The band gap of CuAlSe₂ is 2.67 eV. With a band gap of 2.47 eV, CsCdSmSe₃ is a semiconductor. Cu₂BaSnSe₄ is characterized by a band gap of 1.72 eV. NbSe₃ is a metallic conductor, and has no band gap.